Laboratory data

formula	refractive index (experimental)
MnCl2(H2O)4 (at 589 nm, greatest principal value, 298 K)	1.607